formula	microindentation hardness (experimental) [kgf/mm²]
Ge (vacuum-annealed 3 days at 900 C, loads 20 and 50)	580
VSi2 (hexagonal)	960
NbZn (polycrystal, phase grains in two-phase Nb-Zn alloy, 20-50 g load, 298 K)	429
Al0.4Mg0.6 (polycrystal, γ, 50 g load)	226
W2C (hcp, 50 g load)	3200
Al (film, deposited at 300 °C, 298 K)	160
C (Fd-3m, diamond)	10100
Cu0.980Sn0.020 (film, electrodeposited, 3.7 wt% Sn)	183
Th2Al (tetragonal)	454
TbB12 (Fm-3m, UB12 type, 100 g load, 10 s loading time, 293 K)	2600
ZnSiP2 (I-42d, chalcopyrite)	1100
FeTiO3 (ilmenite, natural mineral, mean value)	611